Measured properties

According to lab measurements, Ca has a shear modulus of 8.8 GPa. According to lab measurements, Ag has a shear modulus of 26 GPa. In the laboratory, Si3N4 (ceramic, hot-pressed) shows a shear modulus of 123 GPa. In the laboratory, Si3N4 shows a shear modulus of 119 GPa.